Laboratory data

| formula | formation enthalpy [kJ/mol], measured |
|---|---|
| MgSeO4(H2O)1 (powder, 298.15 K) | -1298.2 |
| GeSb6Te10 (layered tetradymite-like, silver-saturated, extrapolated from 455-505 K, 298 K) | -191.51 |
| Rb2CO3 (monoclinic, 298 K) | -1134 |
| Al2O3 (R-3c, corundum, assessed for consistency with phase equilibria, 298 K) | -1675.7 |
| Sn (gray tin, 298 K) | -1.96 |
| CdHg (β, from liquid Hg, 298 K) | -8.7 |
| ZrBr2 | -410 |
| InAs | -54.4 |
| La2(SeO3)3 (298 K) | -2852.2 |
| Zn3As2 (298 K) | -127.3 |
| ZrC (Fm-3m, cubic, NaCl-type) | -184.6 |
| AuI (298 K) | 0.84 |
| (NH4)2O(Al2O3)3(SO3)5(H2O)9 | -11545 |
| K2CuCl4 (298.15 K) | -1104 |
| K2O3 (298 K) | -561.03 |
| Na2O | -418.3 |
| C (diamond, 298 K) | 1.883 |
| CoCl2(H2O)6 (298.15 K) | -2130 |
| CrB2 (298 K) | -130 |
| Ca3MgSi2O8 (merwinite, 298 K) | -4537 |
| CuZn3 (298 K) | -30.1 |
| GeO2 (hexagonal) | -537.6 |
| CrN (fcc metal lattice, 298 K) | -123 |
| KCr(SO4)2(H2O)12 (cubic) | -5784 |
| Nb2O5 | -1945.4 |
| InSb (ZnS type, 298 K) | -30.7 |
| Cd(OH)2 (fresh precipitate, 298 K) | -560.66 |
| BaO (Fm-3m, NaCl type, 298 K) | -582 |
| Ca3Al2Si3O12 (grossularite, 298.15 K) | -6624.9 |
| LiAlO2 (P41212, γ, 298.15 K) | -1188.7 |
| Re2N (298 K) | 4.1 |
| B2O3 (hexagonal, 298 K) | -1272.8 |